Some typical values of the band gap are 1.65 eV for TiOBr and 2.1 eV for Bi₂Fe₄O₉.